Experimental results

formula, source, magnetic order
"Ho3Fe5O12 (Ia-3d, garnet)", experimental, ferrimagnetic
"GdFe2 (amorphous, bulk rapidly sputtered)", experimental, ferrimagnetic
"Fe2O3 (hematite, with parasitic ferromagnetism)", experimental, antiferromagnetic
"Mn2Ga (I4/mmm, D022)", experimental, ferrimagnetic
Nd (incommensurate), experimental, antiferromagnetic
Zn0.85V0.15O (film), experimental, ferromagnetic
"Pr (Fm-3m, fcc, metastable, quenched)", experimental, ferromagnetic
"FeRh (Pm-3m, CsCl type, first-order transition to ferromagnetic near 350 K on heating)", experimental, antiferromagnetic